## W (polycrystal, foil, after flashing to 2300 C)
Experimental results
work function: 4.5 eV

## Ru
Experimental results
work function: 4.66 eV

## Cr2N (film, ion-plasma coating, glow-discharge cleaned)
Experimental results
work function: 3.45 eV

## NdB6 (thermionic)
Experimental results
work function: 3.31 eV

## K (average of many determinations)
Experimental results
work function: 2.22 eV

## Bi (rhombohedral)
Experimental results
work function: 4.2 eV

## Ni
Experimental results
work function: 4.73 eV

## CaB6
Experimental results
work function: 2.86 eV

## Pd (Fm-3m, fcc)
Experimental results
work function: 4.97 eV

## Ce0.46La0.54B6 (effective thermionic work function, activated at 1923 K, bulk composition, 1873 K)
Experimental results
work function: 2.94 eV

## Sb (clean surface in vacuum)
Experimental results
work function: 4.63 eV

## Mg (vacuum work function)
Experimental results
work function: 3.7 eV

## Fe ((110) face)
Experimental results
work function: 5 eV

## C (Fd-3m, diamond, p-type)
Experimental results
work function: 4.8 eV

## Te (A8)
Experimental results
work function: 4.73 eV

## Al (298 K)
Experimental results
work function: 4.24 eV